compound & method & linear thermal expansion coefficient [10⁻⁶/K] \\
\hline
ZrC (Fm-3m, ceramic, NaCl type, 293 to 1273 K) & experiment & 6.74 \\
Zn (polycrystal, hot rolled, across grain, 298 K) & experiment & 23 \\
Cu (oxygen-free copper C10200, 293 to 573 K) & experiment & 17.7 \\
BN (hexagonal, graphite-like, along c, 293 K) & experiment & 38 \\
Si3N4 (298 K) & experiment & 1.8 \\
MgO (Fm-3m, cubic NaCl type) & experiment & 12 \\
Co0.966W0.034 (90Co-10W by weight, well-annealed, provisional value, 293 K) & experiment & 11.7 \\
Se (in the basal plane) & experiment & 74 \\
TiO2 (tetragonal, along c, 298 to 573 K) & experiment & 9.2 \\
ZnO (zincite) & experiment & 4 \\
NaBr (Fm-3m, rock-salt, 10.31 K) & experiment & 0.2465 \\
Si3N4 (P31c, α, in the basal plane, 273 to 1273 K) & experiment & 3.61 \\